Measurements on Pd7P3 (R3, rhombohedral) yield a unit cell of a = 11.98 Å, c = 7.05 Å.
By experiment, one obtains for Cu2GeS3 (α, tetragonal) a unit cell of c = 5.21 Å.
Measurements on Ti0.68Zr0.32 (P63/mmc, hcp) yield a unit cell of a = 3.05 Å, c = 4.86 Å.
By experiment, one obtains for ICl (monoclinic) a unit cell of a = 12.36 Å, b = 4.38 Å, c = 11.9 Å.
Measurements on CeP (Fm-3m, NaCl type, structure type probable) yield a unit cell of a = 5.9 Å.
By experiment, one obtains for (UO2)(MoO3OH)2(H2O)(H2O) (iriginite) a unit cell of a = 12.77 Å, b = 6.71 Å, c = 11.53 Å.
By experiment, one obtains for NaGd(MoO4)2 (I41/a, scheelite) a unit cell of a = 5.24 Å.
By experiment, one obtains for ThV2O7 (β) a unit cell of a = 7.22 Å, b = 6.96 Å, c = 22.8 Å.
By experiment, one obtains for In2O3 (film, body-centred cubic, undoped, spray-deposited film) a unit cell of a = 10.13 Å.
By experiment, one obtains for Zn4Si2O7(OH)2(H2O) (hemimorphite) a unit cell of a = 10.72 Å, b = 8.4 Å, c = 5.12 Å.
Measurements on KH2PO4 (I-42d, tetragonal, face-centred cell F-4d2, 8 formula units, 132 K) yield a unit cell of a = 10.49 Å.
By experiment, one obtains for HoCrO3 (orthorhombic) a unit cell of b = 5.52 Å.
By experiment, one obtains for Fe0.4Tc0.6 (P42/mnm, sigma, annealed at 1075 C) a unit cell of a = 9.13 Å, c = 4.79 Å.
Measurements on CaMgPO4F (isokite) yield a unit cell of a = 6.52 Å, b = 8.75 Å, c = 7.51 Å.
By experiment, one obtains for In(H2O)2(BP2O8)(H2O) (hexagonal) a unit cell of c = 15.89 Å.
Measurements on BiMnO3 (monoclinic distorted perovskite) yield a unit cell of a = 10.93 Å, b = 11.31 Å, c = 7.98 Å.